When Al3(PO4)2(OH)3(H2O)5 (Pnma, at 589 nm, wavellite, greatest principal value) is measured, the refractive index is 1.552.
Researchers measured Na2ZrSi6O15(H2O)3 (at 589 nm, elpidite, least principal value) and found that its refractive index is 1.563.
Researchers measured Si (at 1240 nm, 300 K) and found that its refractive index is 3.515.
Researchers measured KAl4(AsO4)3(OH)4(H2O)6.5 (P-43m, at 589 nm, alumopharmacosiderite) and found that its refractive index is 1.565.
When CaSi6Al2O16(H2O)5 (at 589 nm, heulandite, least principal value) is measured, the refractive index is 1.497.
Researchers measured CuFeOAsO4 (at 589 nm, greatest principal value) and found that its refractive index is 1.91.
Researchers measured Cu (film, at 284 nm) and found that its refractive index is 1.45.
When BaB2O4 (R3c, at 213.8 nm, β, in the basal plane) is measured, the refractive index is 1.8544.
When UO2SO3(H2O)4.5 (at 589 nm, greatest principal value) is measured, the refractive index is 1.641.
When GaAs (film, sputtered, near-IR) is measured, the refractive index is 3.4.
When Ti (polycrystal, at 886 nm) is measured, the refractive index is 3.17.
Researchers measured CuSO4 (at 589 nm, 298 K) and found that its refractive index is 1.733.